Reported measurements

Measurements on FeO (Fm-3m, polycrystal, rock-salt, to rhombohedral structure, nonstoichiometric sample) yield a transition pressure of 12 GPa.

By experiment, one obtains for SrSiO3 (walstromite, disproportionation to Sr2SiO4 + SrSi2O5, approximate) a transition pressure of 9 GPa.

Measurements on CuGeO3 (orthorhombic (II), to monoclinic distorted phase, methanol:ethanol medium) yield a transition pressure of 20.5 GPa.

By experiment, one obtains for Se (to Se-VI, 300 K) a transition pressure of 136 GPa.

Measurements on Ge (I41/amd, tI4-Sn type, to oI4-Sn type; lower stability limit of new phase, 298 K) yield a transition pressure of 75 GPa.

By experiment, one obtains for HgS (to metallic state) a transition pressure of 27 GPa.

Measurements on BaH2 (Pnma, cotunnite, to hexagonal Ni2In structure) yield a transition pressure of 2.5 GPa.

By experiment, one obtains for NH4HSO4 (I, to phase III, 403 K) a transition pressure of 0.1824 GPa.

By experiment, one obtains for NiI2 (insulator to metal, no structural change) a transition pressure of 17 GPa.

By experiment, one obtains for Mg2SiO4 (β (modified spinel), to γ (spinel), 1073 K) a transition pressure of 15.7 GPa.

Measurements on Bi (III, to phase V, 298 K) yield a transition pressure of 7.7 GPa.

By experiment, one obtains for H2O (ice VIII, to ice VII, phase boundary's 0 K limit) a transition pressure of 62 GPa.

Measurements on Zn3Sb2 (decomposition to Zn4Sb3 + Zn) yield a transition pressure of 2.1 GPa.

By experiment, one obtains for HgTe (F-43m, zincblende, to cinnabar structure, approximate) a transition pressure of 1.25 GPa.

By experiment, one obtains for NaClO4 (between phases I and II, 423 K) a transition pressure of 2.7753 GPa.

By experiment, one obtains for InP (F-43m, zincblende, to NaCl structure, on pressure increase, approximate, 298 K) a transition pressure of 10 GPa.

By experiment, one obtains for Si (Cmce, Si-VI, to hexagonal closest-packed (Si-VII), 298 K) a transition pressure of 42 GPa.

By experiment, one obtains for ZrO2 (to PbCl2 type, coordination 9) a transition pressure of 30 GPa.

Measurements on MgSiO3 (pyroxene, decomposes to beta-Mg2SiO4 plus stishovite, 1273 K) yield a transition pressure of 16 GPa.

Measurements on GdH3 (hcp, to fcc) yield a transition pressure of 5 GPa.

Measurements on BaTe (Fm-3m, NaCl type, to CsCl type (coordination 6 to 8)) yield a transition pressure of 4.8 GPa.

Measurements on NaF (Fm-3m, B1 (rock-salt), to B2 (CsCl type), 298 K) yield a transition pressure of 23 GPa.

By experiment, one obtains for CaFe2As2 (orthorhombic, to nonmagnetic collapsed tetragonal, hydrostatic, 50 K) a transition pressure of 0.35 GPa.

By experiment, one obtains for CaCO3 (CaCO3-II (monoclinic), to triclinic CaCO3-III, on compression, 298 K) a transition pressure of 2 GPa.